Experimental results

| compound | hardness [kgf/mm²], measured |
|---|---|
| HgTe (F-43m, zincblende) | 25 |
| GeO2 (quartz) | 480 |